Measured properties

Q: What melting point has been measured for Zr (commercial purity)?
A: 2120 K.